Reported measurements

When BaFe12O19 (P63/mmc, magnetoplumbite, uniaxial Ku) is measured, the magnetic anisotropy constant is 0.33 MJ/m³.
Researchers measured BaFe12O19 (uniaxial, 4.2 K) and found that its magnetic anisotropy constant is 0.44 MJ/m³.
When Ni (Fm-3m, fcc, K1, 298 K) is measured, the magnetic anisotropy constant is -0.005 MJ/m³.
When Co (Fm-3m, film, fcc, K1, average of two films) is measured, the magnetic anisotropy constant is -0.057 MJ/m³.
When Ba4Zn2Fe36O60 (U-type hexaferrite, 300 K) is measured, the magnetic anisotropy constant is 0.14 MJ/m³.
When FePt (P4/mmm, L1_0, approximate value) is measured, the magnetic anisotropy constant is 7 MJ/m³.
When NiFe2O4 (K1, 88 K) is measured, the magnetic anisotropy constant is -0.0106 MJ/m³.
Researchers measured Y3Fe5O12 (garnet, 300 K) and found that its magnetic anisotropy constant is -0.00067 MJ/m³.
When Fe3O4 (cubic ferrite, 298 K) is measured, the magnetic anisotropy constant is -0.011 MJ/m³.
Researchers measured FeNi (tetragonal CuAu-type, partially ordered regions, neutron-irradiated at 295 C in a field, deduced by domain analysis, along c) and found that its magnetic anisotropy constant is 1.37 MJ/m³.
Researchers measured Fe0.25Co0.25Ni0.5 (K1; composition in %, 293 K) and found that its magnetic anisotropy constant is 0.0004 MJ/m³.
Researchers measured Dy (low temperature) and found that its magnetic anisotropy constant is -50 MJ/m³.